Values from experiment

composition & method & linear thermal expansion coefficient [10⁻⁶/K] \\
\hline
ZrO2 & experiment & 9.5 \\
Be (273 to 373 K) & experiment & 11 \\
CaCO3 (in the basal plane) & experiment & -6 \\
BaGdCo2O6 (double perovskite, oxygen-deficient (O6-delta), high-temperature range, may include chemical expansion, 873 to 1173 K) & experiment & 19.6 \\
BN (cubic) & experiment & 3.2 \\
In3Yb (600 K) & experiment & 32.5 \\
Al2O3 (R-3c, corundum, in the basal plane, 703 K) & experiment & 9.2 \\
SiC (F-43m, polycrystal, β, CVD (pyrolytic), 298 K) & experiment & 2.9 \\
Be2C (antifluorite, 298 to 773 K) & experiment & 10.1 \\
Ti (commercial purity, 293 to 573 K) & experiment & 9.1 \\
Ni (873 K) & experiment & 15.5 \\
Ta (bcc, 873 K) & experiment & 6.7 \\